Measurements on Co3V2O8 (orthorhombic stable form, Abam setting) yield a unit cell of a = 8.31 Å, b = 6.03 Å, c = 11.48 Å.

Measurements on Ba10(P0.50Mn0.50O4)6F2 (P63/m, apatite) yield a unit cell of a = 10.247 Å, c = 7.784 Å.

By experiment, one obtains for TlF3 (orthorhombic) a unit cell of a = 5.825 Å, b = 7.024 Å, c = 4.851 Å.

Measurements on SbSI (paraelectric (phase I), 321 K) yield a unit cell of a = 8.533 Å, b = 10.169 Å, c = 4.09 Å.